Values from experiment

HfF4 (monoclinic) | experimental | formation enthalpy -1931 kJ/mol
FeS (298 K) | experimental | formation enthalpy -96.65 kJ/mol
RbH2PO4 (298 K) | experimental | formation enthalpy -1562.9 kJ/mol
TiO2 (P42/mnm, rutile, 298 K) | experimental | formation enthalpy -946.01 kJ/mol